By experiment, one obtains for MnBi2Te4 (n-type, EDS Mn0.94Bi2.05Te4.01) a Néel temperature of 25 K.

Measurements on CaFeO3 (perovskite) yield a Néel temperature of 125 K.